compound, source, unit cell
Sn2P2S6 (trigonal), measured, "a = 5.98 Å, c = 19.32 Å"
AgTaO3 (monoclinic perovskite type), measured, "a = 3.931 Å, b = 3.914 Å, c = 3.931 Å"
"Tl (Im-3m, β, bcc)", measured, a = 3.88 Å
KPrP4O12 (β), measured, "a = 8.1 Å, b = 12.39 Å, c = 11.16 Å"
Fe3Si (cF16), measured, a = 5.65 Å
"Fe2O3 (maghemite, defect spinel)", measured, a = 8.32 Å
"Fe0.70Ni0.30 (Fm-3m, powder, fcc (γ), after annealing, single-phase, 298 K)", measured, a = 3.589 Å
"MnTiO3 (R-3, ilmenite)", measured, "a = 5.139 Å, c = 14.286 Å"